Reported measurements

[measured] Ag2S (congruent): melting point = 838 °C
[measured] In (distorted fcc): melting point = 156 °C
[measured] ZnCl2 (approximate): melting point = 318 °C
[measured] Ba (Im-3m, bcc): melting point = 729 °C
[measured] Nb3Ge (β, incongruent, peritectic): melting point = 1970 °C
[measured] Al (polycrystal, annealed, EC grade (1350) commercial-purity aluminium): melting point = 660 °C
[measured] Ag2Te (fcc (high-temperature form)): melting point = 959 °C
[measured] SrClF: melting point = 960 °C
[measured] Na2SeO3: melting point = 710 °C
[measured] Cd: melting point = 321 °C
[measured] WSi2 (rounded to nearest 100 °C): melting point = 2200 °C
[measured] Yb2GeSe4 (incongruent): melting point = 1000 °C
[measured] Zr: melting point = 1822 °C
[measured] SiO2 (β-cristobalite): melting point = 1715 °C
[measured] H2SO4(H2O): melting point = 9 °C
[measured] YF3 (YF3 type): melting point = 1155 °C
[measured] AsSb2S2 (possibly congruent): melting point = 535 °C
[measured] NbSn2 (δ, incongruent, peritectic): melting point = 840 °C
[measured] Ba3PrCl9 (incongruent): melting point = 766 °C
[measured] Th2Bi: melting point = 1799 °C
[measured] LaB4: melting point = 1800 °C
[measured] NaOH: melting point = 314 °C
[measured] HfB2 (congruent): melting point = 3380 °C
[measured] Sm (γ): melting point = 1074 °C